Reported measurements

compound, source, core-level binding energy [eV]
"Lu (3d3/2, for Lu)", experimental, 1640
"K3Mn(NO)(CN)5(H2O)2 (N 1s, NO group, for N)", experimental, 401.6
"Cu2O (film, 2p3/2, for Cu)", experimental, 932.1
"Cu2ZnSnS4 (film, 2p3/2, for S)", experimental, 162
"LiNi0.77Co0.1Mn0.1Cr0.03O2 (2p3/2, second fitted Ni2+ component, C 1s = 284.6 eV, for Ni)", experimental, 854.3
"Os (4p1/2, for Os)", experimental, 549.1
"Sm (4p3/2, for Sm)", experimental, 249
"TiO2 (film, 2p, raw data, surface oxide on as-deposited Ti-Al-N film, for Ti)", experimental, 458.8
"Te (4p1/2, for Te)", experimental, 103.3
"BaTi0.96Fe0.04O3 (P4mm, ceramic, tetragonal perovskite, 2p, lower-energy peak of doublet, for Fe)", experimental, 711.48
"LiNi0.78Co0.1Mn0.1Cr0.02O2 (2p3/2, fitted Mn3+ component, C 1s = 284.6 eV, for Mn)", experimental, 641.5
"LaFe0.65Co0.35O3 (perovskite, 2p3/2, for Fe, 298 K)", experimental, 709.9
"In(OH)3 (3d5/2, for In)", experimental, 445
"CsI (4p, for I)", experimental, 123.3
"SiO2 (amorphous, 2p, for Si)", experimental, 103.7
"La0.5Ca0.5MnO3 (2p1/2, Mn4+ component, for Mn)", experimental, 653.7
"K2Pd(CN)6 (1s, for N)", experimental, 400.9
"C3N4 (powder, graphitic (g-C3N4), 1s, N-C=N carbon; adventitious C 1s at 284.6 eV, for C)", experimental, 287.7
"Pb (5p3/2, for Pb)", experimental, 86
"Si ((111) face, 2p, approximate, for Si)", experimental, 99
"TiB2 (B 1s, C 1s = 284.6 eV, in Ti+BN heated at 1400 °C, for B)", experimental, 187.57
"AlAs ((100) face, 3d, relative to valence band maximum, for As)", experimental, 40.16
"Ba (M5, for Ba)", experimental, 781
"TbSb (4f, final state 6H, relative to Fermi level, for Tb)", experimental, 11.1